formula, source, magnetic anisotropy constant [MJ/m³]
"Y3Co11B4 (K1, extrapolated to 0 K, 0 K)", measured, 1.6